Laboratory data

Researchers measured CsI (for I, 680 to 830 K) and found that its activation energy of diffusion is 122 kJ/mol.
Researchers measured KBr (for Tl, 793 to 973 K) and found that its activation energy of diffusion is 99.5 kJ/mol.
When Al (for Co, 673 to 913 K) is measured, the activation energy of diffusion is 173.3 kJ/mol.
When Cu0.708Ni0.188Zn0.104 (polycrystal, for Zn, 1073 to 1313 K) is measured, the activation energy of diffusion is 199.7 kJ/mol.
When InAs (for Cd, 900 to 1200 K) is measured, the activation energy of diffusion is 112 kJ/mol.
Researchers measured Zr (polycrystal, α, for Ag, 1037 to 1120 K) and found that its activation energy of diffusion is 187.1 kJ/mol.
When Fe (Im-3m, polycrystal, α, paramagnetic, for P, 1078 to 1153 K) is measured, the activation energy of diffusion is 271 kJ/mol.
Researchers measured Ag (for Zn, 1058 to 1168 K) and found that its activation energy of diffusion is 174.6 kJ/mol.
Researchers measured Co0.49Ni0.51 (polycrystal, paramagnetic region, for Ni) and found that its activation energy of diffusion is 253.7 kJ/mol.
When Ag (for Pb, 973 to 1208 K) is measured, the activation energy of diffusion is 160 kJ/mol.
When Fe (α (bcc), for Fe) is measured, the activation energy of diffusion is 251 kJ/mol.
Researchers measured Fe3Al (Fm-3m, D0_3, approximate composition, for Fe) and found that its activation energy of diffusion is 278 kJ/mol.
Researchers measured Ag0.733Cd0.267 (for Cd, 799 to 1068 K) and found that its activation energy of diffusion is 150.52 kJ/mol.
When Fe0.82V0.18 (polycrystal, paramagnetic range, for V, 1153 to 1473 K) is measured, the activation energy of diffusion is 244.9 kJ/mol.
Researchers measured ZrSiO4 (zircon, for U) and found that its activation energy of diffusion is 726 kJ/mol.
When Fe0.936Cr0.064 (for Cr, 1073 to 1673 K) is measured, the activation energy of diffusion is 237.4 kJ/mol.
Researchers measured Fe (for Co, 1081 to 1157 K) and found that its activation energy of diffusion is 257.1 kJ/mol.
Researchers measured Fe0.839Cr0.161 (for Fe, 868 to 950 K) and found that its activation energy of diffusion is 226.5 kJ/mol.
When Si3N4 (P63/m, β, lattice diffusion, β with some α, for Si, 1763 to 2023 K) is measured, the activation energy of diffusion is 390 kJ/mol.
Researchers measured CaAl2Si4O12(H2O)6 (chabazite, water diffusion in zeolite, for H2O) and found that its activation energy of diffusion is 36 kJ/mol.
When Sb (rhombohedral, for Sb, along c) is measured, the activation energy of diffusion is 201 kJ/mol.
When ZrC (for Zr) is measured, the activation energy of diffusion is 720 kJ/mol.
Researchers measured Tl (α, for Tl, along c, 423 to 503 K) and found that its activation energy of diffusion is 96 kJ/mol.
When LaNi5H7.0 (β hydride, from hydrogen motion correlation time, for H) is measured, the activation energy of diffusion is 39 kJ/mol.
Researchers measured TiO2 (for Ti, 1470 to 1783 K) and found that its activation energy of diffusion is 203.1 kJ/mol.
Researchers measured Cu (dilute, for Pt) and found that its activation energy of diffusion is 233 kJ/mol.
When Fe (α, for Fe, 973 to 1063 K) is measured, the activation energy of diffusion is 251.2 kJ/mol.
Researchers measured SrTiO3 (O2 pressure 50-300 Torr, for O, 1040 to 1550 K) and found that its activation energy of diffusion is 127 kJ/mol.
Researchers measured Cu (for As, 1086 to 1348 K) and found that its activation energy of diffusion is 176 kJ/mol.
Researchers measured LiF (for F, 853 to 1003 K) and found that its activation energy of diffusion is 193 kJ/mol.
Researchers measured Ca9NaMg(PO4)7 (merrillite, radiogenic 4He, natural meteoritic sample, for He) and found that its activation energy of diffusion is 147 kJ/mol.
Researchers measured Li (monovacancy term of two-exponential fit, for Li) and found that its activation energy of diffusion is 50 kJ/mol.